Values from experiment

As measured, SiO2 (amorphous, fused silica glass, 300 K) is found to have a heat capacity of 44.7 J/(mol K).

As measured, NaCl (mean over 0-100 C, 273 to 373 K) is found to have a heat capacity of 53.8 J/(mol K).

As measured, Au (293 K) is found to have a heat capacity of 25.4 J/(mol K).

SiO2 (298 K) was studied experimentally, and its heat capacity equals 44.43 J/(mol K).

Sc was studied experimentally, and its heat capacity equals 26 J/(mol K).

Pb(BO2)2 (298 K) was studied experimentally, and its heat capacity equals 107.1 J/(mol K).

W (bcc, wire, 273 to 373 K) was studied experimentally, and its heat capacity equals 25.7 J/(mol K).

Cu2O (298 K) was studied experimentally, and its heat capacity equals 63.68 J/(mol K).

Al (273 to 373 K) was studied experimentally, and its heat capacity equals 25.5 J/(mol K).

As measured, Eu (298 K) is found to have a heat capacity of 26.8 J/(mol K).

Na2TiO3 (298.15 K) was studied experimentally, and its heat capacity equals 125.6 J/(mol K).

Bi2S3 (298 K) was studied experimentally, and its heat capacity equals 122.9 J/(mol K).